compound & method & refractive index \\
\hline
TiO2 (film, at 550 nm, deposited at 260 C substrate) & experiment & 2.55 \\
BaF2 (film, at 2500 nm, indicative, varies with preparation) & experiment & 1.48 \\
AsS (at 589 nm, realgar, single listed index) & experiment & 2.6 \\
NH4HS (at 589 nm) & experiment & 1.74 \\
KH2PO4 (ordinary index, in the basal plane) & experiment & 1.51 \\
CaB2O(OH)6(H2O)2 (P-1, at 589 nm, pentahydroborite, middle principal value) & experiment & 1.536 \\
Na2Zr(PO4)(CO3)(OH)(H2O)2 (C2/m, at 589 nm, voggite, middle principal value) & experiment & 1.594 \\
NaF (average index) & experiment & 1.33 \\
SrCO3 (at 589 nm, strontianite, middle principal value) & experiment & 1.67 \\
PbFe6(SO4)4(OH)12 (at 589 nm, plumbojarosite, in the basal plane) & experiment & 1.87 \\
NaNO2 (at 1064 nm, orthorhombic, greatest principal value) & experiment & 1.6319 \\
NiSO4(H2O)6 (at 486 nm, α, along c) & experiment & 1.493 \\